Fe2O3 | lab-measured | elastic constant C14 -12.7 GPa
SiO2 (α quartz) | lab-measured | elastic constant C14 18 GPa